Laboratory data

SrCO3 (at 589 nm, strontianite, greatest principal value) | measured | refractive index 1.67